composition	magnetic anisotropy constant (measured) [MJ/m³]
Er3Fe5O12 (garnet, K1, 4.2 K)	0.9
Sm2Fe17N3 (slightly nitrogen-deficient, N3-delta, 298 K)	8.9
CoFe2O4 (K1, typical value)	0.2
Ni (K1, 298 K)	-0.0047
Fe2.69Ti0.31O4 (titanomagnetite, K1, 290 K)	-0.018
MgFe2O4 (K1, 298 K)	-0.0025
Ni52Co3Fe18Ga27 (14M martensite, magnitude only, 300 K)	0.05
NiFe2O4 (Fd-3m, inverse spinel, 298 K)	-0.007